- CaMgSi2O6 (diopside, isotropic Voigt-Reuss-Hill average from single-crystal elastic constants): transverse speed of sound (measured) 4520 m/s
- Ir (polycrystal, 293 K): transverse speed of sound (measured) 3042 m/s
- Mg: transverse speed of sound (measured) 3090 m/s
- BaSnO3 (cubic, 298 K): transverse speed of sound (measured) 3333 m/s
- O2 (polycrystal, β, 34 K): transverse speed of sound (measured) 726 m/s
- Au (polarised along [001], along [110]): transverse speed of sound (measured) 1482 m/s
- Fe3O4 (Fd-3m, magnetite, inverse spinel, along [100]): transverse speed of sound (measured) 3496 m/s
- TeO2 (paratellurite, polarised along [1-10], slow shear, along [110]): transverse speed of sound (measured) 616 m/s
- TiO2 (P42/mnm, rutile, polarised in (001) plane, from elastic constants and density, along [001]): transverse speed of sound (measured) 5424 m/s
- MgAl2O4 (along [100]): transverse speed of sound (measured) 6500 m/s
- W (isotropic, derived from tabulated elastic moduli): transverse speed of sound (measured) 2963 m/s
- Al (polarised along [001], along [110]): transverse speed of sound (measured) 3236 m/s
- V2AlC (211 MAX phase): transverse speed of sound (measured) 4913 m/s
- CdS (P63mc, wurtzite, piezoelectrically stiffened, thickness-shear mode, in the basal plane): transverse speed of sound (measured) 1800 m/s
- Gd: transverse speed of sound (measured) 1680 m/s
- Zn4Si2O7(OH)2(H2O) (hemimorphite, single observed shear mode, near b-c plane; along = direction cosines, along [-0.007,0.964,0.265], 298 K): transverse speed of sound (measured) 2471 m/s
- Na (at 12 MHz): transverse speed of sound (measured) 1620 m/s
- SiO2 (quartz, along AC cut normal): transverse speed of sound (measured) 3300 m/s
- Si (polarised in (100) plane, along [100]): transverse speed of sound (measured) 5843 m/s
- Fe (293 K): transverse speed of sound (measured) 3224 m/s
- TeO2 (P41212, paratellurite, slow shear wave, approximate value, along [110]): transverse speed of sound (measured) 600 m/s
- SiO2 (quartz, shear wave through AT-cut plate thickness): transverse speed of sound (measured) 3340 m/s
- LiNbO3 (R3c, congruent composition, polarised along Y, along a): transverse speed of sound (measured) 4059.3 m/s
- Ru: transverse speed of sound (measured) 3740 m/s